Measured properties

Experiments find that LaPt1.85Ge2.15 (P4/nmm) has a superconducting temperature of 1.85 K.

Experiment gives Ca12Al14O32 (C12A7 electride, onset, electride with 810 S/cm at 300 K) a superconducting temperature of 0.2 K.

Experiments find that Bi2Sr2CaCu2O8 (doping-dependent, sample with 18 meV gap) has a superconducting temperature of 62 K.

Experiment gives Ru2Sc a superconducting temperature of 1.67 K.